Laboratory data

composition & method & Vickers hardness [kgf/mm²] \\
\hline
KAl3Si3O10(OH)2 (muscovite 2M1) & experiment & 85 \\
Mg (polycrystal, powder metallurgy, sintered, 60 um grains, 0.08% porosity) & experiment & 37.4 \\
Al (99.99%, annealed) & experiment & 20 \\
NbC (face-centred cubic) & experiment & 1961 \\